Experimental results

compound	density (lab-measured) [g/cm³]
AgBiS2 (473 K)	6.9
LiTaO3 (R3c, near-stoichiometric composition)	7.458
Na2Al2Si3O10(H2O)2 (natrolite)	2.248
Mg3Si2O5(OH)4 (Cm, antigorite, approximate, natural mineral)	2.61
Co (P63/mmc, hcp (A3), 293 K)	8.7
Al2O3 (ceramic, semi-sintered, 3-7% porosity listed)	4
CsCdYSe3 (orthorhombic, calculated from X-ray cell, 153 K)	5.114
Cr4C (Fm-3m, D8_4 (cubic chromium carbide, usually called Cr23C6))	6.946
Ag3Sb (Pmm2, dyscrasite, X-ray density from cell)	9.75
RaF2 (Fm-3m, CaF2 type)	6.74
CdSO4 (rhombic)	4.69
VO1.02 (Fm-3m, NaCl type, 28.9% total lattice vacancies)	5.583
Al2Si2O5(OH)4 (Cc, dickite, X-ray density, 298 K)	2.6
Si3N4 (γ)	4
Nb0.63Ir0.37	13.1
Ni0.546Fe0.154Rh0.3 (Fm-3m, polycrystal, fcc)	9.848
Fe83B17 (amorphous, 298 K)	7.55
Re (293 K)	20.98
Cu (commercial purity, typical value, 298 K)	8.94
P (black, crystal or theoretical maximum density)	2.69
Ni3Zr	8.3
Fe (given as specific gravity, 298 K)	7.9
CaSiO3 (P-1, pseudowollastonite)	2.905
LaP	5.22